[experimental] MgCl2(H2O)6 (solid): thermal conductivity = 0.704 W/(m K)
[experimental] In (99.993%, 4 K): thermal conductivity = 840 W/(m K)
[experimental] Hg (solid, 200 K): thermal conductivity = 32 W/(m K)
[experimental] TiO2 (1000 K): thermal conductivity = 3 W/(m K)
[experimental] Nd2Zr2O7 (Fd-3m, ceramic, pyrochlore, approximate value, 1073 K): thermal conductivity = 1.25 W/(m K)
[experimental] Al2O3 (ceramic, 96% purity): thermal conductivity = 24.7 W/(m K)
[experimental] Fe (298 K): thermal conductivity = 80.4 W/(m K)
[experimental] CdGeP2 (298 K): thermal conductivity = 8.4 W/(m K)